It takes 2.08 eV to lift an electron across the bandgap of Li₃Ge₃Se₆. CsGeB₃O₇ (Eg = 5.76 eV) is an insulator.